By experiment, one obtains for Ba3N2 (298 K) a density of 4.8 g/cm³. Measurements on SrCO3 (Pnma, strontianite, specific gravity) yield a density of 3.8 g/cm³. By experiment, one obtains for BaSO4 (barite, specific gravity) a density of 4.45 g/cm³. Measurements on Sr5Nb4O15 yield a density of 5.49 g/cm³. By experiment, one obtains for PuS (cubic) a density of 10.6 g/cm³. Measurements on Fe2SiO4 (olivine) yield a density of 4.27 g/cm³. By experiment, one obtains for SrSO4 (celestite) a density of 3.9 g/cm³. Measurements on MnWO4 (P2/c, huebnerite) yield a density of 7.1 g/cm³. Measurements on TlCl3 (monoclinic) yield a density of 4.7 g/cm³. Measurements on Ca2As2O7(H2O)3 (haidingerite) yield a density of 3 g/cm³. By experiment, one obtains for Mo (arc-cast) a density of 10.2 g/cm³. Measurements on Cu (crystal at melting point, 1356 K) yield a density of 8.29 g/cm³. Measurements on CoB (Pnma, FeB type) yield a density of 7.25 g/cm³. By experiment, one obtains for NbC (theoretical density) a density of 7.8 g/cm³. Measurements on InSb (600 K) yield a density of 5.749 g/cm³. By experiment, one obtains for NH4H2PO4 (tetragonal (-42m)) a density of 1.804 g/cm³. Measurements on Sn (β, 293.15 K) yield a density of 7.265 g/cm³. Measurements on Cu (Fm-3m, fcc) yield a density of 8.923 g/cm³. Measurements on ZnO (zincite) yield a density of 5.61 g/cm³. By experiment, one obtains for FeOOH (goethite) a density of 4.269 g/cm³. Measurements on Cr2S3 yield a density of 3.97 g/cm³. By experiment, one obtains for Na3MgCl(CO3)2 (Fd-3, northupite, natural crystals) a density of 2.38 g/cm³. Measurements on SiO2 (amorphous, film, deposited oxide) yield a density of 2.3 g/cm³. By experiment, one obtains for KBrO3 (rhombohedral) a density of 3.32 g/cm³.